Task: give the experimental result for MnSiO3 (at 589 nm, rhodonite, middle principal value).
Answer: refractive index 1.74

Task: give the experimental result for NH4NO3 (at 589 nm, orthorhombic, middle principal value).
Answer: refractive index 1.611

Task: give the experimental result for MgO (Fm-3m, at 589 nm, halite structure).
Answer: refractive index 1.732

Q: What refractive index has been measured for ZnTe (near band gap, long-wavelength side, 300 K)?
A: 3.1.

Q: What refractive index has been measured for Al2SiO5 (at 589 nm, sillimanite (fibrolite), greatest principal value)?
A: 1.677.

Task: give the experimental result for K2Mg(SO4)2(H2O)6 (at 589 nm, schoenite (picromerite), least principal value).
Answer: refractive index 1.4607

Task: give the experimental result for Al2O3 (R-3c, at 589 nm, corundum, along c).
Answer: refractive index 1.762

Task: give the experimental result for SiO2 (film, at 550 nm).
Answer: refractive index 1.46

Task: give the experimental result for CoSO4(H2O)4 (at 589 nm, aplowite, greatest principal value).
Answer: refractive index 1.536

Q: What refractive index has been measured for NaAlGe3O8 (at 589 nm, feldspar, greatest principal value)?
A: 1.619.

Task: give the experimental result for CaTiSiO5 (at 589 nm, sphene, greatest principal value).
Answer: refractive index 2.05

Task: give the experimental result for SiO2 (amorphous, at 111957 nm).
Answer: refractive index 1.9618